formula	activation energy of diffusion (experimental) [kcal/mol]
Al (initial alloy 0.50 at% Si, for Si, 738 to 873 K)	30.55